Values from experiment

formula & method & electron affinity [eV] \\
\hline
Cu2S & experiment & 4.4 \\
Se (298 K) & experiment & 4.2 \\
Ge (cubic) & experiment & 4 \\
InP (zincblende, 300 K) & experiment & 4.4 \\
SiC (cubic, 300 K) & experiment & 4 \\
NaCl & experiment & 0.5 \\
CdS (hexagonal) & experiment & 4.8 \\